Ba8Ga15.89Cu0.003Sn30.11 (clathrate-VIII, p-type, 298 K) by measurement -> thermal conductivity 0.7 W/(m K)